Reported measurements

## PdF3 (D0_12)
Experimental results
unit cell: c = 14.24 Å

## (NH4)2CdFe(NO2)6 (J2_1 or related type)
Experimental results
unit cell: a = 10.3 Å

## KNbO3 (powder, orthorhombic)
Experimental results
unit cell: a = 5.697 Å, b = 3.971 Å, c = 5.721 Å

## CsCuBr3
Experimental results
unit cell: a = 12.776 Å, b = 7.666 Å, c = 12.653 Å

## Ce0.6Y0.4PdAl (P-62m, ZrNiAl type, phase 2 of two coexisting isostructural phases, nominal composition, 298 K)
Experimental results
unit cell: a = 7.183 Å, c = 4.168 Å

## Pd4Se (tetragonal)
Experimental results
unit cell: a = 5.234 Å, c = 5.647 Å

## UN2 (Fm-3m, C1)
Experimental results
unit cell: a = 5.299 Å

## VSO4(H2O)6
Experimental results
unit cell: a = 10.081 Å, b = 7.286 Å, c = 24.445 Å

## VO2 (monoclinic M)
Experimental results
unit cell: a = 5.75 Å, b = 4.53 Å, c = 5.38 Å

## TlSnSe2 (monoclinic)
Experimental results
unit cell: a = 10.86 Å, b = 10.64 Å, c = 15.53 Å

## NiSe (P63/mmc, sederholmite)
Experimental results
unit cell: a = 3.624 Å

## Cu2MgSiSe4 (orthorhombic)
Experimental results
unit cell: a = 7.953 Å, b = 6.797 Å, c = 6.507 Å